Reported measurements

Experiments find that GaP (at 225.4 nm) has an extinction coefficient of 3.556.
Experiment gives TiO2 (film, at 650 nm) an extinction coefficient of 0.01.
Experiment gives Cu (at 580 nm) an extinction coefficient of 2.9764.
Experiments find that W (at 484 nm, 298 K) has an extinction coefficient of 2.72.
Experiments find that Au (film, at 400 nm, very thin film, about 12.6 nm thick) has an extinction coefficient of 1.73.
Experiment gives TiO2 (film, at 550 nm) an extinction coefficient of 0.04.
Experiments find that Cr (at 633 nm) has an extinction coefficient of 3.3103.
Experiments find that Au (red light) has an extinction coefficient of 3.15.
Experiment gives GaAs (at 187.8 nm, 298 K) an extinction coefficient of 2.047.
Experiments find that Ag (film, at 2500 nm, indicative, varies with preparation) has an extinction coefficient of 17.98.
Experiment gives Sm2O3 (amorphous, film, at 250 nm, approximate, pulsed laser deposited, Cauchy-Urbach fit, 298 K) an extinction coefficient of 0.03.
Experiment gives LiF (at 10000 nm) an extinction coefficient of 0.0081.
Experiment gives As2Se3 (at 200000 nm, along c) an extinction coefficient of 0.019.
Experiment gives InSb (at 1064 nm) an extinction coefficient of 0.19.
Experiment gives Cu (at 1550 nm) an extinction coefficient of 9.83.
Experiments find that Ag (film, at 617 nm) has an extinction coefficient of 4.152.
Experiment gives HfSi2 (film, at 590.4 nm, polycrystalline film) an extinction coefficient of 2.116.
Experiment gives ZrO2 (film, at 250 nm, deposited film, not fully dense) an extinction coefficient of 0.01.
Experiments find that Cr2O3 (film, at 248 nm) has an extinction coefficient of 0.708.
Experiment gives Al (film, at 578 nm, vacuum-evaporated, 1961 high-purity film) an extinction coefficient of 6.33.
Experiment gives SiO2 (at 10000 nm, quartz, in the basal plane) an extinction coefficient of 0.0519.
Experiments find that TiO2 (film, at 640 nm, 280 nm thick, substrate at 100 C) has an extinction coefficient of 0.002.
Experiments find that GaP (at 90990 nm) has an extinction coefficient of 0.00377.
Experiments find that NaCl (film, at 57000 nm) has an extinction coefficient of 5.28.
Experiment gives K (film, at 312.6 nm, evaporated) an extinction coefficient of 0.07.
Experiments find that Si (at 653 nm) has an extinction coefficient of 0.016.
Experiment gives Ag (at 632.8 nm) an extinction coefficient of 3.987.
Experiments find that Cr (at 484 nm, 298 K) has an extinction coefficient of 4.46.
Experiments find that Bi (at 123.98 nm, 298 K) has an extinction coefficient of 0.968.
Experiment gives Ag (at 500 nm) an extinction coefficient of 2.94.
Experiments find that SiO2 (amorphous, film, at 8197 nm, chemically deposited layer) has an extinction coefficient of 0.44.
Experiment gives Cr (at 668 nm) an extinction coefficient of 4.3.